In the laboratory, Ba (Im-3m, bcc, 293 K) shows a longitudinal speed of sound of 2235 m/s. In the laboratory, CaMg(CO3)2 (R-3, dolomite, average P-wave velocity of mineral) shows a longitudinal speed of sound of 7500 m/s. In the laboratory, LiNbO3 (quasi-longitudinal wave, about 5 deg from Z axis in Y-Z plane) shows a longitudinal speed of sound of 7300 m/s. According to lab measurements, NaCl (halite, mean seismic velocity of natural halite) has a longitudinal speed of sound of 4500 m/s. According to lab measurements, AlN (film, c-axis-oriented polycrystalline film, SiO2 membrane layer present, along c) has a longitudinal speed of sound of 11428 m/s. In the laboratory, BeO (ceramic, 99.5% pure, density 2.86 g/cm3) shows a longitudinal speed of sound of 11636 m/s. In the laboratory, Zn4Si2O7(OH)2(H2O) (hemimorphite, near a-c plane; along = direction cosines, along [0.409,-0.016,-0.912], 298 K) shows a longitudinal speed of sound of 5906 m/s. According to lab measurements, FeS2 (pyrite, average for the mineral) has a longitudinal speed of sound of 8000 m/s. In the laboratory, Si3N4 (amorphous, film, sputtered film, fitted to reflectance oscillations) shows a longitudinal speed of sound of 8300 m/s. In the laboratory, Zn4Si2O7(OH)2(H2O) (hemimorphite, near a-c plane; along = direction cosines, along [-0.584,0.006,-0.812], 298 K) shows a longitudinal speed of sound of 5764 m/s. In the laboratory, IrSb3 (Im-3, skutterudite, 298 K) shows a longitudinal speed of sound of 4675 m/s. According to lab measurements, Zn4Si2O7(OH)2(H2O) (hemimorphite, near b-c plane; along = direction cosines, along [0.017,0.259,0.966], 298 K) has a longitudinal speed of sound of 5772 m/s.